Laboratory data

Experiment gives PuO2 (Fm-3m, fluorite, 298 to 773 K) a linear thermal expansion coefficient of 9 10⁻⁶/K.
Experiments find that H2O (hexagonal ice, 270 K) has a linear thermal expansion coefficient of 50 10⁻⁶/K.
Experiment gives Er0.6Si9.3Al2.7O0.9N15.1 (ceramic, α-sialon (α-Si3N4 solid solution), 298 to 1273 K) a linear thermal expansion coefficient of 3.8 10⁻⁶/K.
Experiment gives Ti (polycrystal, commercial purity, 293 to 373 K) a linear thermal expansion coefficient of 7.6 10⁻⁶/K.
Experiments find that BN (ceramic, perpendicular to pressing direction, 2.08 g/cm3, contains 6% B2O3, 348 to 2273 K) has a linear thermal expansion coefficient of 2 10⁻⁶/K.
Experiment gives Mn (293 to 358 K) a linear thermal expansion coefficient of 21 10⁻⁶/K.
Experiment gives Cr (273 K) a linear thermal expansion coefficient of 5.6 10⁻⁶/K.
Experiment gives RbBr (Fm-3m, rock-salt, 6.592 K) a linear thermal expansion coefficient of -0.011 10⁻⁶/K.